formula, source, vacancy formation energy [kcal/mol]
Ag (for Ag), measured, 23